Experimental results

## Ce(NO3)3(H2O)5 (for Ce)
Experimental results
effective paramagnetic moment: 2.4 μB

## PrOs4As12 (Im-3, filled skutterudite, for Pr)
Experimental results
effective paramagnetic moment: 3.8 μB

## Pt0.995Mn0.005 (dilute Mn in Pt, fitted above spin-glass freezing, up to 4.2 K, for Mn)
Experimental results
effective paramagnetic moment: 6 μB

## Eu2O3 (for Eu)
Experimental results
effective paramagnetic moment: 3.4 μB

## Mn3Zn0.96N (fit above 185 K, 10 kOe field, for Mn)
Experimental results
effective paramagnetic moment: 3 μB

## MnTiO3 (II, high-pressure modification, for Mn)
Experimental results
effective paramagnetic moment: 6 μB

## GdZnSi (P6/mmm, AlB2 type, for Gd)
Experimental results
effective paramagnetic moment: 7.9 μB

## Rh(NH3)6Cl3 (low-spin d6, only temperature-independent paramagnetism, for Rh, 300 K)
Experimental results
effective paramagnetic moment: 0.35 μB

## K2RuCl6 (for Ru, 298 K)
Experimental results
effective paramagnetic moment: 2.9 μB

## UIr (for U)
Experimental results
effective paramagnetic moment: 2.4 μB

## K2PbCo(NO2)6 (low spin, for Co)
Experimental results
effective paramagnetic moment: 1.8 μB

## CuNbO3F (P-1, triclinic, for Cu)
Experimental results
effective paramagnetic moment: 2 μB

## CsRu(SO4)2(H2O)12 (for Ru, 300 K)
Experimental results
effective paramagnetic moment: 1.9 μB

## K3Fe(CN)6 (low-spin Fe(III), for Fe, 300 K)
Experimental results
effective paramagnetic moment: 2.2 μB

## K3Fe(CN)6 (approximate, for Fe)
Experimental results
effective paramagnetic moment: 2.3 μB

## Gd2Cl3 (for Gd)
Experimental results
effective paramagnetic moment: 7.7 μB

## CeCu2Si2 (high-temperature Curie-like susceptibility, for Ce)
Experimental results
effective paramagnetic moment: 2.7 μB

## Tb2O2Bi (I4/mmm, powder, ThCr2Si2 type, for Tb)
Experimental results
effective paramagnetic moment: 9.9 μB

## La0.992Mn0.992O3 (Pnma, orthorhombic perovskite, for Mn)
Experimental results
effective paramagnetic moment: 6.6 μB

## MnTe2 (Curie-Weiss fit above 300 K, for Mn)
Experimental results
effective paramagnetic moment: 6.2 μB

## Cr2.04Se3 (P-31c, trigonal, for Cr)
Experimental results
effective paramagnetic moment: 3.8 μB

## Mn0.0025Ag0.9975 (spin-glass alloy, clusters may enhance moment, for Mn)
Experimental results
effective paramagnetic moment: 4.5 μB

## TcCl4 (crude Curie-Weiss fit to three higher-temperature points, for Tc)
Experimental results
effective paramagnetic moment: 3.1 μB

## MnGeN2 (paramagnetic range, for Mn)
Experimental results
effective paramagnetic moment: 6.4 μB

## Cs2MoOBr5 (for Mo)
Experimental results
effective paramagnetic moment: 1.7 μB

## Co0.25Mg0.75Al2O4 (Fd-3m, spinel, quenched from 1073 K, for Co)
Experimental results
effective paramagnetic moment: 4.7 μB

## HoCo2Si2 (I4/mmm, for Ho)
Experimental results
effective paramagnetic moment: 11 μB

## Pr (α, for Pr, 15 to 290 K)
Experimental results
effective paramagnetic moment: 3.3 μB

## VF4 (for V)
Experimental results
effective paramagnetic moment: 1.9 μB

## NdB4 (powder, for Nd)
Experimental results
effective paramagnetic moment: 3.6 μB

## CrCl2 (distorted rutile, for Cr)
Experimental results
effective paramagnetic moment: 5.1 μB

## MgMn2O4 (spinel, for Mn)
Experimental results
effective paramagnetic moment: 4.9 μB